Laboratory data

formula, source, refractive index
AlSb, measured, 3
"Mg6Cr2(OH)16Cl2(H2O)4 (at 589 nm, woodallite, in the basal plane)", measured, 1.555
"(NH4)2SO4 (at 589 nm, mascagnite, middle principal value, 298 K)", measured, 1.523
"NaMnSi2O6 (C2/c, at 589 nm, namansilite (pyroxene), natural mineral, least principal value)", measured, 1.75
"SrSO4 (celestite, mean of principal indices)", measured, 1.62
"K3Fe(CN)6 (P21/c, at 589 nm, monoclinic, middle principal value)", measured, 1.562
"MgF2 (film, approximate)", measured, 1.39
PbTe (at 413.3 nm), measured, 1
MgF2 (at 500 nm), measured, 1.39
La2O3, measured, 2
"BeAl2O4 (alexandrite, 0.04-0.12 at.% Cr-doped, along b, 298 K)", measured, 1.7421
"CdHg(SCN)4 (at 633 nm, along c, 300 K)", measured, 1.753